Laboratory data

## LiI (298 K)
Experimental results
formation enthalpy: -271 kJ/mol

## PrO1.72 (298 K)
Experimental results
formation enthalpy: -937.8 kJ/mol